Experimental results

compound, source, bulk modulus [GPa]
SmS, experimental, 48
"AlN (P63mc, wurtzite, derived from measured elastic constants)", experimental, 210
CeB6, experimental, 168
CsBr (isothermal), experimental, 14
"Ni (Fm-3m, fcc, derived from single-crystal elastic constants, 298 K)", experimental, 186
Sr, experimental, 12
"Fe3C (powder, 300 K)", experimental, 175
"TlBr (Pm-3m, CsCl structure, isothermal, corrected from adiabatic value, 300 K)", experimental, 21
FeCr2O4 (chromite), experimental, 197
MgO, experimental, 158
Y3Al5O12 (garnet), experimental, 187
"LiBr (Fm-3m, rock salt, adiabatic, from single-crystal elastic constants, 300 K)", experimental, 26
"Mg2SiO4 (Pnma, olivine, 300 K)", experimental, 127
"Ag (isothermal, corrected from adiabatic, 630.7 K)", experimental, 96
"NaCl (polycrystal, cubic, polycrystalline average calculated from single-crystal elastic data, 293 K)", experimental, 25
TaO2F, experimental, 36
"Sn (polycrystal, 293 K)", experimental, 58
"TiO2 (rutile, isotropic polycrystalline average)", experimental, 217
"TiO2 (P42/mnm, rutile)", experimental, 216
Al (fcc), experimental, 76
"V2O3 (R-3c, α-Al2O3 type (trigonal), isothermal, Hill average, 298 K)", experimental, 168
Fe0.9015Ni0.0985 (α (bcc)), experimental, 153
"UO2 (Fm-3m, fluorite, isothermal, from single-crystal constants, 296 K)", experimental, 206
Pb (approximate value), experimental, 41